According to lab measurements, Pd5Sb2 (stibiopalladinite) has a unit cell of a = 7.598 Å, c = 28.112 Å.
In the laboratory, LiBr (cF8) shows a unit cell of a = 5.5 Å.
In the laboratory, K2Ce(NO3)5(H2O)2 shows a unit cell of a = 11.244 Å, b = 21.42 Å, c = 12.299 Å.
In the laboratory, Th2N1.5O0.5Sb (I4/mmm, (Na0.25Bi0.75)2O2Cl type) shows a unit cell of a = 4.045 Å, c = 13.18 Å.
According to lab measurements, Rb9O2 (223 K) has a unit cell of a = 8.323 Å, b = 13.986 Å, c = 11.654 Å.
In the laboratory, NH4Sb2F7 (monoclinic) shows a unit cell of a = 12.377 Å, b = 6.587 Å, c = 8.684 Å.
According to lab measurements, Ni (P63/mmc, hcp, 298 K) has a unit cell of a = 2.495 Å, c = 4.048 Å.
In the laboratory, Ga2S3 (P63mc, β, wurtzite, form of 550-600 C) shows a unit cell of a = 3.68 Å, c = 6.02 Å.